{"formula": "Cd (at 0 or 20 C, along c)", "source": "experimental", "thermal conductivity [W/(m K)]": 83.7}
{"formula": "InAs (2e+16 carriers per cm³, n-type, carriers at 77 K, 80 K)", "source": "experimental", "thermal conductivity [W/(m K)]": 170}
{"formula": "SiO2 (α-quartz, along c, 400 K)", "source": "experimental", "thermal conductivity [W/(m K)]": 8}
{"formula": "SiO2 (amorphous, fused quartz glass)", "source": "experimental", "thermal conductivity [W/(m K)]": 1.4}
{"formula": "SiO2 (amorphous, 266 to 373 K)", "source": "experimental", "thermal conductivity [W/(m K)]": 1.4}
{"formula": "Zr0.5Hf0.5NiSn (300 K)", "source": "experimental", "thermal conductivity [W/(m K)]": 4.4}
{"formula": "Al2O3 (ceramic, approximate)", "source": "experimental", "thermal conductivity [W/(m K)]": 30}
{"formula": "BeO", "source": "experimental", "thermal conductivity [W/(m K)]": 176}
{"formula": "Si3N4 (ceramic, hot-pressed, typical grade, 298 K)", "source": "experimental", "thermal conductivity [W/(m K)]": 29}
{"formula": "TiO2 (ceramic, 2% porosity, 500 K)", "source": "experimental", "thermal conductivity [W/(m K)]": 5.88}
{"formula": "Al (99% purity)", "source": "experimental", "thermal conductivity [W/(m K)]": 222}
{"formula": "Bi2Te2.79Se0.21 (polycrystal, n-type, total, approximate value, hot deformed, 357 K)", "source": "experimental", "thermal conductivity [W/(m K)]": 1.1}
{"formula": "Zn4Sb3 (β, lattice part, 298 K)", "source": "experimental", "thermal conductivity [W/(m K)]": 0.65}
{"formula": "Mo (Im-3m, bcc, 90 K)", "source": "experimental", "thermal conductivity [W/(m K)]": 184}
{"formula": "C (Fd-3m, film, diamond, polycrystalline, hot-filament CVD, 100 um thick)", "source": "experimental", "thermal conductivity [W/(m K)]": 650}
{"formula": "ZrN (fcc, 293 K)", "source": "experimental", "thermal conductivity [W/(m K)]": 20.5}
{"formula": "PbSe (lattice part, 300 K)", "source": "experimental", "thermal conductivity [W/(m K)]": 1.63}
{"formula": "C (graphite, pyrolytic, along c, 1200 K)", "source": "experimental", "thermal conductivity [W/(m K)]": 1.33}
{"formula": "BAs (F-43m, zincblende, two-step CVT growth)", "source": "experimental", "thermal conductivity [W/(m K)]": 1200}
{"formula": "Te (highest-purity specimen, 500 K)", "source": "experimental", "thermal conductivity [W/(m K)]": 3}
{"formula": "W (metallic wire)", "source": "experimental", "thermal conductivity [W/(m K)]": 170}
{"formula": "SiO2 (amorphous, 1173 K)", "source": "experimental", "thermal conductivity [W/(m K)]": 2.57}
{"formula": "MgAl2O4 (ceramic, 1273 K)", "source": "experimental", "thermal conductivity [W/(m K)]": 5.9}
{"formula": "BeO (ceramic, 99.5% BeO, 373 K)", "source": "experimental", "thermal conductivity [W/(m K)]": 193}